Values from experiment

Experiments find that BaCO3 (witherite, aragonite type) has a unit cell of a = 6.43 Å, b = 8.904 Å, c = 5.314 Å.
Experiment gives HgSe (F-43m, tiemannite, sphalerite type) a unit cell of a = 6.073 Å.
Experiments find that Nd0.5Ca0.5MnO3 (powder, orthorhombic perovskite, 298 K) has a unit cell of a = 5.399 Å, b = 7.591 Å, c = 5.377 Å.
Experiments find that AlN (cubic (c-AlN), bulk) has a unit cell of a = 4.045 Å.
Experiments find that Al (cubic, 298 K) has a unit cell of a = 4.05 Å.
Experiments find that LiYF4 has a unit cell of a = 5.17 Å, c = 10.74 Å.
Experiments find that LiFeSi2O6 (powder, clinopyroxene) has a unit cell of a = 9.664 Å, b = 8.661 Å, c = 5.292 Å.
Experiment gives MnFe1.5Cr0.5O4 (spinel) a unit cell of a = 8.498 Å.
Experiments find that FeAsS (arsenopyrite) has a unit cell of a = 5.744 Å, b = 5.675 Å, c = 5.785 Å.
Experiment gives Ge2CuP3 (zinc blende type, cubic, disordered metal atoms) a unit cell of a = 5.375 Å.
Experiments find that Al3Zr (Pm-3m, L12 (Cu3Au type), metastable phase) has a unit cell of a = 4.05 Å.
Experiments find that KF (fcc, 298 K) has a unit cell of a = 5.344 Å.
Experiment gives PtSn (P63/mmc, NiAs type, 298 K) a unit cell of a = 4.104 Å, c = 5.436 Å.
Experiment gives Cu2MnSiS4 (orthorhombic) a unit cell of a = 7.537 Å.
Experiment gives CeGa2 (AlB2 type) a unit cell of a = 4.3 Å, c = 4.31 Å.
Experiments find that K2MoO4 (powder, monoclinic) has a unit cell of a = 12.345 Å, b = 6.078 Å, c = 7.535 Å.
Experiment gives SrMoO4 (I41/a, scheelite type) a unit cell of a = 5.38 Å, c = 11.97 Å.
Experiments find that Tl2Ba2Ca2Cu3O10 (powder, tetragonal) has a unit cell of c = 36.07 Å.
Experiments find that ZrCr2 (P63/mmc, C14) has a unit cell of a = 5.079 Å, c = 8.262 Å.
Experiments find that TaN (ε (B35)) has a unit cell of a = 5.191 Å, c = 2.911 Å.
Experiments find that Bi1.51Zn0.96Nb1.49O6.96 (Fd-3m, pyrochlore) has a unit cell of a = 10.546 Å.
Experiments find that Nd3Ni13B2 (P6/mmm, 298 K) has a unit cell of a = 5.026 Å, c = 10.959 Å.
Experiments find that Co(NH3)5(H2O)(SO4)Br (Fm-3m, K2PtCl6 type) has a unit cell of a = 10.45 Å.
Experiments find that U (α, A20, Amam setting, 298 K) has a unit cell of a = 4.956 Å, b = 5.87 Å, c = 2.854 Å.